- In: superconducting temperature (experimental) 3.407 K